By experiment, one obtains for PbTe (from single-crystal elastic constants, 303.2 K) a bulk modulus of 41.1 GPa.
By experiment, one obtains for SrTe (Fm-3m, rock-salt (B1)) a bulk modulus of 40 GPa.
Measurements on ZnTe yield a bulk modulus of 51 GPa.
Measurements on Ar (solid, from single-crystal elastic constants, 76.8 K) yield a bulk modulus of 1.8 GPa.
Measurements on Na (Im-3m, bcc, adiabatic, 300 K) yield a bulk modulus of 6.6 GPa.
By experiment, one obtains for Al2O3 (R-3c, ceramic, corundum, 99.9% pure, 1-6 um grains) a bulk modulus of 227 GPa.
By experiment, one obtains for Fe3O4 (Fd-3m, magnetite, isothermal, natural crystal) a bulk modulus of 180 GPa.
Measurements on GaSb (cubic) yield a bulk modulus of 55 GPa.
By experiment, one obtains for Mg1.89Si0.97O4H0.33 (Fd-3m, ringwoodite, hydrous, Voigt-Reuss-Hill average from single-crystal constants) a bulk modulus of 155 GPa.
By experiment, one obtains for K (from cubic single-crystal elastic constants, 120 K) a bulk modulus of 3.6 GPa.
By experiment, one obtains for Al (from single-crystal elastic constants, 293 K) a bulk modulus of 81.3 GPa.
Measurements on ZnS yield a bulk modulus of 77.6 GPa.
By experiment, one obtains for Fe (fcc, zero-pressure value from linear pressure fit) a bulk modulus of 127 GPa.
By experiment, one obtains for SrCl2 (Fm-3m, fluorite, adiabatic, Hill average from single-crystal elastic constants, 300 K) a bulk modulus of 33.5 GPa.
By experiment, one obtains for Ti (300 K) a bulk modulus of 107.3 GPa.
Measurements on Fe3O4 (magnetite, isothermal) yield a bulk modulus of 181 GPa.
By experiment, one obtains for Pt a bulk modulus of 288 GPa.
Measurements on Pu (298 K) yield a bulk modulus of 47.6 GPa.
By experiment, one obtains for NaCl a bulk modulus of 24.3 GPa.
Measurements on RbF (adiabatic) yield a bulk modulus of 28 GPa.
Measurements on Y (P63/mmc, α, hcp) yield a bulk modulus of 41.2 GPa.
Measurements on Zn (measurement temperature between 1 and 300 K) yield a bulk modulus of 59.8 GPa.
Measurements on KCa2Nb3O10 (powder, orthorhombic layered perovskite, from linear compressibilities, no pressure medium, 298 K) yield a bulk modulus of 68.5 GPa.
By experiment, one obtains for Al2SiO5 (kyanite, 300 K) a bulk modulus of 184 GPa.